Measured properties

- TlI0.543Br0.457 (at 10000 nm, 298 K): refractive index (measured) 2.371
- CaCO3 (Pnma, at 589 nm, aragonite, middle principal value): refractive index (measured) 1.682
- KB5O8(H2O)4 (at 589 nm, santite, least principal value): refractive index (measured) 1.422
- UO2Pb2(CO3)3 (at 589 nm, middle principal value): refractive index (measured) 1.905
- CaZn2(PO4)2(H2O)2 (at 589 nm, scholzite, greatest principal value): refractive index (measured) 1.596
- CaMg(H2O)4Fe(OH)(PO4)2 (Pcca, at 589 nm, segelerite, greatest principal value): refractive index (measured) 1.65
- PbTe (at 495.9 nm): refractive index (measured) 1.35
- ZrO2 (film, deposited at 2e-2 Pa, substrate 130 C): refractive index (measured) 1.88
- Be3Al2Si6O18 (P6/mcc, at 589 nm, beryl (emerald), natural emerald, Chivor, Colombia, in the basal plane): refractive index (measured) 1.577
- PbTe (film, at 3800 nm): refractive index (measured) 5.5
- AlOHSO4(H2O)5 (at 589 nm, greatest principal value): refractive index (measured) 1.487
- CuGaSe2 (at 1600 nm, along c, 298 K): refractive index (measured) 2.7677
- AlAs (near band gap, long-wavelength side, 300 K): refractive index (measured) 3.1
- TbFeO3 (at 558300 nm, orthoferrite, at 537 GHz, along b, 300 K): refractive index (measured) 4.9
- Ni (at 1500 nm): refractive index (measured) 3.21
- Al2O3 (sapphire, nominal over transparency range): refractive index (measured) 1.76